Band gap
- Li₂BaGeS₄: 3.66 eV
- CdGaInS₄: 2.58 eV